When CeGa2 (AlB2 type, first-order transition from antiferromagnetic to ferromagnetic phase) is measured, the Curie temperature is 8.4 K.
Researchers measured Fe4N (γ') and found that its Curie temperature is 769 K.
Researchers measured ErNi4B and found that its Curie temperature is 9.6 K.
Researchers measured Ho (P63/mmc, hcp) and found that its Curie temperature is 19 K.
Researchers measured Yb3Fe5O12 and found that its Curie temperature is 542.6 K.
Researchers measured Gd2Fe14B (P42/mnm) and found that its Curie temperature is 664 K.
When (Sm0.75Zr0.25)(Fe0.7Co0.3)10N is measured, the Curie temperature is 773 K.
When Fe2O3 (γ, spinel, approximate, vacancies ordered) is measured, the Curie temperature is 856 K.
When SmCo4B (P6/mmm) is measured, the Curie temperature is 500 K.
When Ho (ferromagnetic to helical transition) is measured, the Curie temperature is 20 K.
Researchers measured CdCr2Se4 (spinel) and found that its Curie temperature is 129.5 K.
Researchers measured Gd3Fe5O12 (approximate) and found that its Curie temperature is 560 K.